Measured properties

Researchers measured Pd2MnSb (dilute Te impurity at Sb site, for Te, 4.2 K) and found that its hyperfine field is 857 kOe.
Researchers measured Fe2.2C (ε'-carbide, hexagonal, magnetic component, catalytically synthesized at 255 C, for Fe) and found that its hyperfine field is 173 kOe.